Reported measurements

Cd (P63/mmc, hcp, 300 K) | lab-measured | linear thermal expansion coefficient 31.5 10⁻⁶/K
Al23O27N5 (Fd-3m, spinel, 300 K) | lab-measured | linear thermal expansion coefficient 5.66 10⁻⁶/K
U (Cmcm, α, quenched, 298 K) | lab-measured | linear thermal expansion coefficient 12 10⁻⁶/K
BN (cubic (cBN), 298 to 1273 K) | lab-measured | linear thermal expansion coefficient 4.9 10⁻⁶/K
Fe (1073 K) | lab-measured | linear thermal expansion coefficient 13.8 10⁻⁶/K
MgO (ceramic, 298 to 1773 K) | lab-measured | linear thermal expansion coefficient 14 10⁻⁶/K
LiB3O5 (minimum principal value, strongly anisotropic) | lab-measured | linear thermal expansion coefficient -71 10⁻⁶/K
Al2O3 (sapphire, derivative of smooth fit to measured expansion, along 59° from c axis, 500 K) | lab-measured | linear thermal expansion coefficient 7.32 10⁻⁶/K
U (α, 273 to 573 K) | lab-measured | linear thermal expansion coefficient 16.43 10⁻⁶/K
In (in the basal plane, 200 K) | lab-measured | linear thermal expansion coefficient 37.9 10⁻⁶/K
Sr(PO3)2 (amorphous) | lab-measured | linear thermal expansion coefficient 12.4 10⁻⁶/K
Cu (300 K) | lab-measured | linear thermal expansion coefficient 16.61 10⁻⁶/K
CaFeSi2O6 (hedenbergite, d100 spacing, along a*, 297 to 1273 K) | lab-measured | linear thermal expansion coefficient 4.8 10⁻⁶/K
Cr0.944Fe0.056 (film, electrodeposited, 6% Fe taken as weight percent, 293 to 673 K) | lab-measured | linear thermal expansion coefficient 9.2 10⁻⁶/K
Cd (P63/mmc, hcp, along a, 293 K) | lab-measured | linear thermal expansion coefficient 21.4 10⁻⁶/K
ZrP2O7 (high-temperature form, mean linear, derived from measured expansion curve) | lab-measured | linear thermal expansion coefficient 6.5 10⁻⁶/K
Cu (pure, annealed) | lab-measured | linear thermal expansion coefficient 16.7 10⁻⁶/K
SiO2 (amorphous, fused silica, mean, 273 to 1273 K) | lab-measured | linear thermal expansion coefficient 0.5 10⁻⁶/K
Cr3Si (Pm-3n, A15, 298 to 1273 K) | lab-measured | linear thermal expansion coefficient 11.1 10⁻⁶/K
Si (413 K) | lab-measured | linear thermal expansion coefficient 3.3 10⁻⁶/K
La2Zr2O7 | lab-measured | linear thermal expansion coefficient 9.18 10⁻⁶/K
Y2BaCuO5 (in the basal plane, 293 to 679 K) | lab-measured | linear thermal expansion coefficient 12.4 10⁻⁶/K
Al2O3 (R-3c, ceramic, α, 99.9% pure, 3.99 g/cm3, grain size 15-45 um, 298 to 1273 K) | lab-measured | linear thermal expansion coefficient 8.3 10⁻⁶/K
C (Fd-3m, diamond, 1173 K) | lab-measured | linear thermal expansion coefficient 4.8 10⁻⁶/K
Tm2O3 (approximate, one value for several rare-earth oxides, 298 to 933 K) | lab-measured | linear thermal expansion coefficient 8.1 10⁻⁶/K
BeO (ceramic, mean up to the stated temperature) | lab-measured | linear thermal expansion coefficient 10.3 10⁻⁶/K
Th (fcc, 30 to 600 K) | lab-measured | linear thermal expansion coefficient 11.9 10⁻⁶/K
Pu (C2/m, β, 437 K) | lab-measured | linear thermal expansion coefficient 33.8 10⁻⁶/K
Os (hcp) | lab-measured | linear thermal expansion coefficient 4.57 10⁻⁶/K
KAlSi2O6 (leucite, non-cubic, mean linear coefficient, 473 to 773 K) | lab-measured | linear thermal expansion coefficient 26 10⁻⁶/K
Al2TiO5 (along c, 298 to 873 K) | lab-measured | linear thermal expansion coefficient -2.6 10⁻⁶/K
Si (233 K) | lab-measured | linear thermal expansion coefficient 1.9 10⁻⁶/K